Researchers measured TiC (ceramic, 298 K) and found that its Young's modulus is 441 GPa.